Measured properties

Q: What optical gap has been measured for Ga0.922Sb0.078N (P63mc, film, wurtzite, direct, sputtered at 200 C, UV-Vis Tauc plot, 298 K)?
A: 2.93 eV.

Task: give the experimental result for WO3 (amorphous, film, anodic film, mobility gap).
Answer: optical gap 3.1 eV

Q: What optical gap has been measured for SiC (3C, indirect, exciton energy gap, optical absorption, 4.2 K)?
A: 2.39 eV.

Q: What optical gap has been measured for Sn0.87Sb0.13O2 (film, nominal 13 mol% Sb doping)?
A: 4.33 eV.

Q: What optical gap has been measured for SnS (film, cubic, chemical bath deposited, lowest bath temperature)?
A: 1.74 eV.

Task: give the experimental result for ZnO (film, Tauc-Lorentz gap, deposited at 200 °C, annealed at 800 °C, spectroscopic ellipsometry).
Answer: optical gap 3.21 eV

Task: give the experimental result for Fe2O3 (R-3c, powder, α, indirect, includes exciton absorption, UV-visible DRS).
Answer: optical gap 2.01 eV

Q: What optical gap has been measured for Y2Ta2O5N2 (powder)?
A: 2.2 eV.

Task: give the experimental result for TaON (powder, UV-visible absorption).
Answer: optical gap 2.4 eV

Q: What optical gap has been measured for GaN (film, direct, optical transmission)?
A: 3.4 eV.

Task: give the experimental result for TiO2 (P42/mnm, rutile).
Answer: optical gap 3.0 eV

Q: What optical gap has been measured for La2S3 (I-43d, γ, Th3P4-defect structure)?
A: 2.8 eV.